Measured properties

SiC (P63mc, 4H) | lab-measured | density 3.235 g/cm³
Ga3Ni3Zn (Ia-3d, Ga4Ni3 type) | lab-measured | density 8.01 g/cm³
Co (β (HCP)) | lab-measured | density 8.9 g/cm³
CoHO2 (R-3m, powder, NaHF2 type, X-ray density) | lab-measured | density 4.92 g/cm³